{"formula": "Co2MnO4 (Fd-3m, cubic inverse spinel, oxygen-rich, cation-deficient Co2MnO4+delta)", "source": "experimental", "magnetic order": "ferrimagnetic"}